Measured properties

Sc (α, hP2, 298 K) was studied experimentally, and its unit cell equals a = 3.31 Å, c = 5.27 Å.
As measured, (NH4)2SO4 (I, orthorhombic, 298 K) is found to have a unit cell of a = 7.78 Å, b = 10.64 Å, c = 5.99 Å.
ZrH1.59 (δ (fcc)) was studied experimentally, and its unit cell equals a = 4.78 Å.
As measured, ReSi1.75 (triclinic) is found to have a unit cell of a = 3.14 Å, b = 3.12 Å, c = 7.67 Å.
As measured, Hf3Si2 (P4/mbm, U3Si2 type) is found to have a unit cell of a = 7 Å, c = 3.67 Å.
As measured, CaSO4(H2O)2 (gypsum) is found to have a unit cell of a = 6.29 Å, b = 15.18 Å, c = 5.68 Å.
Tc (P63/mmc, hcp, 298 K) was studied experimentally, and its unit cell equals a = 2.73 Å.
V3Si (Pm-3n, A15) was studied experimentally, and its unit cell equals a = 4.72 Å.
As measured, TbOsB2 (orthorhombic LuRuB2 type) is found to have a unit cell of a = 5.88 Å, b = 5.31 Å, c = 6.39 Å.
LiCoO2 was studied experimentally, and its unit cell equals a = 2.81 Å, c = 14.05 Å.
As measured, GdAuSn (P63/mmc, powder, CaIn2 type) is found to have a unit cell of a = 4.66 Å, c = 7.43 Å.
As measured, CaY0.5Nb0.5O3 (monoclinic perovskite) is found to have a unit cell of a = 4.03 Å, b = 4.02 Å, c = 4.03 Å.
(Sb7Se8Br2)(Sb13Se16Br2)(AlBr4)8 (monoclinic) was studied experimentally, and its unit cell equals a = 27.21 Å, b = 9.38 Å, c = 22.92 Å.
As measured, Pb2Bi6Te11 (trigonal) is found to have a unit cell of c = 112.7 Å.
Bi2Mo2O9 (β, orthorhombic cell, different axis setting) was studied experimentally, and its unit cell equals a = 11.95 Å, b = 10.81 Å, c = 11.89 Å.
Yb was studied experimentally, and its unit cell equals a = 5.48 Å.
As measured, LiSi10Al2ON15 (P31c, α'-sialon (α-Si3N4 type)) is found to have a unit cell of a = 7.83 Å, c = 5.67 Å.
PuP (Fm-3m, rocksalt, in equilibrium with plutonium) was studied experimentally, and its unit cell equals a = 5.66 Å.
SrFe12O19 (P63/mmc, powder, M-type hexagonal, heated at 650 C, alpha-Fe2O3 also present, 298 K) was studied experimentally, and its unit cell equals a = 5.88 Å, c = 23.05 Å.
ThO2 (powder) was studied experimentally, and its unit cell equals a = 5.6 Å.
Sr4Sm6(SiO4)6(OH)2 (P63/m, apatite) was studied experimentally, and its unit cell equals a = 9.6 Å, c = 7.05 Å.
As measured, URe2 (URe2 type) is found to have a unit cell of a = 5.6 Å, b = 9.18 Å, c = 8.46 Å.
BaSn1.01Pb1.99 (P63/mmc, BaSn2.6Bi0.4 type) was studied experimentally, and its unit cell equals a = 7.28 Å, c = 22.55 Å.
Li0.5CoO2 (hexagonal phase II, electrochemically delithiated) was studied experimentally, and its unit cell equals c = 14.6 Å.
As measured, Nb3Ge (Pm-3n, film, A15, before irradiation) is found to have a unit cell of a = 5.14 Å.
Hg0.8Mo0.2Ba2CaCu2O6.4 (1212) was studied experimentally, and its unit cell equals a = 3.86 Å, c = 12.58 Å.
As measured, Cu2MnGeSe4 (orthorhombic) is found to have a unit cell of a = 8 Å.
Pt2Ge (C22) was studied experimentally, and its unit cell equals c = 3.55 Å.
Cd2Mn3O8 (Mn5O8 type) was studied experimentally, and its unit cell equals a = 10.81 Å, b = 5.81 Å, c = 4.93 Å.
GeSb4Te7 (P-3m1, GeSb4Te7 type, trigonal) was studied experimentally, and its unit cell equals a = 4.21 Å, c = 23.65 Å.
Sn (beta, tetragonal) was studied experimentally, and its unit cell equals a = 5.83 Å, c = 3.18 Å.
RbUF6 (orthorhombic) was studied experimentally, and its unit cell equals a = 5.82 Å, b = 11.89 Å, c = 8.03 Å.